Measured properties

Q: What reflectance has been measured for Ni (at 500 nm, polished, 293 K)?
A: 61.2 %.

Q: What reflectance has been measured for GaAs (at 1060 nm, typical value, 298 K)?
A: 31 %.

Task: give the experimental result for Bi (R-3m, at 580 nm, R2, higher of two polarisations).
Answer: reflectance 66.2 %

Task: give the experimental result for Rh (at 800 nm).
Answer: reflectance 81 %

Q: What reflectance has been measured for PdBiSe (at 540 nm, padmaite)?
A: 48.6 %.

Task: give the experimental result for NaNO3 (at 22000 nm, in the basal plane).
Answer: reflectance 3.5 %

Q: What reflectance has been measured for Ag0.873Al0.127 (film, at 255 nm, α, 298 K)?
A: 34 %.

Task: give the experimental result for Al (film, at 10000 nm, freshly evaporated).
Answer: reflectance 98.7 %

Q: What reflectance has been measured for Cd (at 1000 nm)?
A: 72 %.

Q: What reflectance has been measured for GaP (at 26000 nm, polished surface)?
A: 92 %.

Q: What reflectance has been measured for Ag (at 2000 nm)?
A: 97.3 %.

Q: What reflectance has been measured for As4S (at 580 nm, duranusite, R2, higher of two polarisations)?
A: 31 %.

Q: What reflectance has been measured for CuFeSe2 (Pm-3m, at 580 nm, eskebornite, R1, minimum polarisation)?
A: 30.6 %.

Q: What reflectance has been measured for Pb2.22Cu0.19Sb1.17Bi0.62S5 (Pnma, at 640 nm, jaskolskiite, R2, higher of two polarisations)?
A: 40.7 %.

Task: give the experimental result for Au (film, at 410 nm).
Answer: reflectance 41 %

Task: give the experimental result for Pb3Sb8S15 (C2/c, at 400 nm, fülöppite, R1, lower polarised reflectance).
Answer: reflectance 33.7 %

Q: What reflectance has been measured for Al (at 8000 nm, polished metal)?
A: 96.9 %.

Task: give the experimental result for CuCo2S4 (at 546 nm, carrollite).
Answer: reflectance 42.6 %

Q: What reflectance has been measured for Al (at 500 nm, fcc, 99.5% purity)?
A: 90 %.

Task: give the experimental result for C (P63/mmc, at 500 nm, graphite, along c).
Answer: reflectance 7 %

Q: What reflectance has been measured for Rh (film, at 600 nm, fresh vacuum-evaporated surface)?
A: 79.1 %.

Task: give the experimental result for AgBi3S5 (C2/m, at 700 nm, pavonite, R2, higher of two polarised values).
Answer: reflectance 45.8 %

Q: What reflectance has been measured for CuPtBiS3 (P212121, at 470 nm, lisiguangite, R2, in air; natural, about 14% Pd on Pt site)?
A: 36.7 %.

Q: What reflectance has been measured for Cu5Te3 (at 580 nm, weissite, R2, higher of the bireflectance pair)?
A: 33.1 %.